Q: What density has been measured for GaAs (cubic, 298 K)?
A: 5.32 g/cm³.

Q: What density has been measured for GdCa4O(BO3)3 (calculated from X-ray cell)?
A: 3.736 g/cm³.

Task: give the experimental result for FeSiO3 (ferrosilite (orthopyroxene)).
Answer: density 3.9 g/cm³

Q: What density has been measured for TiO2 (P42/mnm, rutile, natural mineral, typical average)?
A: 4.24 g/cm³.

Task: give the experimental result for AsS (realgar, 298 K).
Answer: density 3.56 g/cm³

Q: What density has been measured for K2Ca(SO4)2(H2O) (P21/m, syngenite, 298 K)?
A: 2.5707 g/cm³.

Task: give the experimental result for PbTeO3 (cubic, directly measured density).
Answer: density 7.39 g/cm³

Task: give the experimental result for CaSi3Al2O10(H2O)3 (scolecite).
Answer: density 2.3 g/cm³

Q: What density has been measured for SnO2 (P42/mnm, cassiterite, best representative value of many specific gravity measurements)?
A: 6.95 g/cm³.

Q: What density has been measured for Hf2Be17 (rhombohedral)?
A: 4.78 g/cm³.

Task: give the experimental result for Ba1.6PI0.2 (I-43d, anti-Th3P4 type).
Answer: density 4.7 g/cm³

Q: What density has been measured for K3Ce(SO4)3 (296 K)?
A: 3.236 g/cm³.